{"formula": "Cs3Bi (Fm-3m, β)", "source": "experimental", "hole mobility [cm²/(V s)]": 350}
{"formula": "ZnSb", "source": "experimental", "hole mobility [cm²/(V s)]": 400}
{"formula": "In2Bi (hexagonal, 77 K)", "source": "experimental", "hole mobility [cm²/(V s)]": 600}
{"formula": "GaAs0.25Sb0.75 (ceramic, hot pressed, 300 K)", "source": "experimental", "hole mobility [cm²/(V s)]": 70}
{"formula": "B12P2 (rhombohedral)", "source": "experimental", "hole mobility [cm²/(V s)]": 30}
{"formula": "SiC (3C)", "source": "experimental", "hole mobility [cm²/(V s)]": 50}
{"formula": "GaN (high purity, 300 K)", "source": "experimental", "hole mobility [cm²/(V s)]": 30}
{"formula": "Te (298 K)", "source": "experimental", "hole mobility [cm²/(V s)]": 700}